[experimental] Ti3SiC2 (polycrystal, 298 K): density = 4.5 g/cm³
[experimental] UGaNi (300 K): density = 11.6 g/cm³
[experimental] ScF3 (rhombohedral): density = 2.5 g/cm³
[experimental] (NH4)2CuCl4(H2O)2 (tetragonal, 298 K): density = 1.993 g/cm³
[experimental] AgFeO2 (R-3m, delafossite): density = 6.39 g/cm³
[experimental] Co3O4 (Fd-3m, spinel, pycnometric, not X-ray): density = 6.07 g/cm³
[experimental] Ti50Be40Zr10 (amorphous, metallic glass): density = 4.1 g/cm³
[experimental] Na8(AlO2)8(SiO2)16(H2O)24 (gmelinite): density = 2.028 g/cm³
[experimental] Li4SnSe4 (orthorhombic, calculated from X-ray cell): density = 3.791 g/cm³
[experimental] Nd3Ga5SiO14 (P321, Ca3Ga2Ge4O14 type, calculated from X-ray cell): density = 6.0127 g/cm³
[experimental] BaZnSb2 (I4/mmm, SrZnBi2 type, X-ray density): density = 6.12 g/cm³
[experimental] Al2Al2.33(Si3AlO10)(OH)8 (donbassite, Ia polytype, calculated from X-ray cell): density = 2.66 g/cm³
[experimental] Pb (commercial purity, chemical lead, 298 K): density = 11.34 g/cm³
[experimental] Rb (at STP): density = 1.532 g/cm³
[experimental] SrUO3 (perovskite, from unit-cell volume): density = 7.78 g/cm³
[experimental] ThO2 (298 K): density = 9.991 g/cm³